Measured properties

[experimental] K2Os(CN)5NO(H2O) (189Os 69.6 keV transition, relative to 189Ir metal source, for Os): isomer shift = 0.066 mm/s
[experimental] FePO4 (tetrahedral Fe3+, relative to alpha-Fe, for Fe): isomer shift = 0.31 mm/s
[experimental] FeOCl (powder, relative to metallic iron at room temperature, for Fe, 300 K): isomer shift = 0.358 mm/s
[experimental] FeNi (P4/mmm, tetrataenite, relative to alpha-Fe at 295 K; Alkidirate meteorite, for Fe, 298 K): isomer shift = 0.04 mm/s
[experimental] NpF5 (237Np, against NpAl2, for Np, 4.2 K): isomer shift = -38 mm/s
[experimental] Fe2.625Cr0.375Al0.5Si0.5 (relative to alpha-Fe; Fe with 8 Fe nearest neighbours (B site), for Fe, 298 K): isomer shift = 0.053 mm/s
[experimental] Y2Fe14B (8j1 site, vs alpha-Fe, for Fe, 298 K): isomer shift = -0.06 mm/s
[experimental] CoO2 (vs alpha-Fe, 57Co-doped source, emission sign convention (opposite to absorber), for Fe, 298 K): isomer shift = 0.15 mm/s
[experimental] Pd79Fe1Si20 (amorphous, relative to alpha-Fe, for Fe): isomer shift = 0.12 mm/s
[experimental] GdCu (relative to La0.95Sm0.05Al2 source, for Gd, 4.2 K): isomer shift = -0.375 mm/s
[experimental] FeTiO3 (powder, ilmenite, relative to alpha-Fe; Fe2+; natural, about 8% Fe2O3 in solid solution, for Fe, 298 K): isomer shift = 1.03 mm/s
[experimental] FeSi2 (α, relative to alpha-Fe; doublet with 0.73 mm/s splitting, for Fe): isomer shift = 0.26 mm/s
[experimental] Fe3B7O13Br (powder, boracite, site A, against Rh(57Co) source at 4.2 K, for Fe, 13.2 K): isomer shift = 1.02 mm/s
[experimental] Ag4Fe(CN)6 (relative to metallic iron, for Fe, 169 K): isomer shift = -0.062 mm/s
[experimental] Eu2FeNbO6 (powder, vs EuF3, for Eu, 95 K): isomer shift = 0.874 mm/s
[experimental] CaLaBaCu2.97Fe0.03O7 (P4/mmm, relative to metallic Fe at RT; doublet E, Fe clusters in Cu(1) sites, for Fe, 298 K): isomer shift = -0.044 mm/s